composition, source, linear thermal expansion coefficient [10⁻⁶/K]
"Si3N4 (ceramic, pressureless sintered, density 3.0 g/cm3, 298 to 1273 K)", experimental, 3.4
"C (Fd-3m, diamond, 600 K)", experimental, 3.09